Band-gap energy
- titanium(III) oxybromide: 1.65 eV
- TiRh₃: 0 eV